Values from experiment

Experiment gives TmAl (polycrystal, DyAl type) a unit cell of a = 5.77 Å, b = 11.24 Å, c = 5.56 Å.
Experiments find that Te has a unit cell of a = 4.44 Å, c = 5.91 Å.
Experiments find that K3YSi3O8(OH)2 (Pmnb setting) has a unit cell of a = 13.536 Å, b = 13.17 Å, c = 5.867 Å.
Experiments find that Nb3Sn (cubic) has a unit cell of a = 5.29 Å.
Experiment gives Zn0.5Cd0.5B4O7 (powder) a unit cell of a = 13.983 Å, b = 8.127 Å, c = 8.646 Å.
Experiments find that Be2SiO4 (phenacite, rhombohedral) has a unit cell of a = 12.472 Å, c = 8.252 Å.
Experiments find that EuEr2S4 (CaFe2O4 type, Pbnm setting, a and b interchanged) has a unit cell of a = 14.151 Å, b = 11.861 Å.
Experiments find that TiTe2 (P-3m1, CdI2 type) has a unit cell of c = 6.54 Å.